Reported measurements

[experimental] Ti (80 K): Poisson's ratio = 0.303
[experimental] Si (Fd-3m, diamond, along [100], 298 K): Poisson's ratio = 0.279
[experimental] Al23O27N5 (ceramic, ALON, cubic, 293 K): Poisson's ratio = 0.24
[experimental] Fe2O3 (hematite, approximate): Poisson's ratio = 0.27
[experimental] Th: Poisson's ratio = 0.285
[experimental] Ni (cubic, 298 K): Poisson's ratio = 0.3098
[experimental] MoSi2 (I4/mmm, MoSi2 type (C11b)): Poisson's ratio = 0.165
[experimental] SrTiO3: Poisson's ratio = 0.236
[experimental] Fe0.978V0.022 (minor C, Si, Mn, 0.27% Ni impurities, 298 K): Poisson's ratio = 0.34
[experimental] ZnS: Poisson's ratio = 0.29
[experimental] Nd (hexagonal): Poisson's ratio = 0.306
[experimental] Zn (P63/mmc, hcp): Poisson's ratio = 0.25
[experimental] C (cubic, 298 K): Poisson's ratio = 0.0704
[experimental] C (graphite, along c): Poisson's ratio = 0.012
[experimental] GaN (298 K): Poisson's ratio = 0.18
[experimental] Si (film, polysilicon MEMS layer, 0.5-2.0 um thick): Poisson's ratio = 0.22
[experimental] SiC (ceramic, β, sintered with B and C additives, about 98% dense): Poisson's ratio = 0.16
[experimental] BeF2 (amorphous, 298 K): Poisson's ratio = 0.147
[experimental] RbCl (polycrystal, cubic, 293 K): Poisson's ratio = 0.29
[experimental] Fe (300 K): Poisson's ratio = 0.286
[experimental] Ru (298 K): Poisson's ratio = 0.31
[experimental] Au (Fm-3m, fcc (A1)): Poisson's ratio = 0.424
[experimental] NbC0.964 (ceramic, hot-pressed, 8% porosity, adjusted to zero porosity, 298 K): Poisson's ratio = 0.23
[experimental] Si3N4 (amorphous, film, LPCVD film, contains 4-8 at% H): Poisson's ratio = 0.27
[experimental] Ni3Al (γ', polycrystalline average): Poisson's ratio = 0.308
[experimental] Zn (polycrystal, pure, soft, cast, 296 K): Poisson's ratio = 0.25
[experimental] Sc (P63/mmc, α): Poisson's ratio = 0.28
[experimental] Be (P63/mmc): Poisson's ratio = 0.046
[experimental] MgGa2O4 (spinel, derived from measured elastic stiffnesses, along [100], 298 K): Poisson's ratio = 0.346
[experimental] SrTiO3 (bulk): Poisson's ratio = 0.232
[experimental] Cu (polycrystal, cast, >99.95% Cu, 296 K): Poisson's ratio = 0.33
[experimental] Cu0.71Zn0.29 (polycrystal, 70-30 brass): Poisson's ratio = 0.331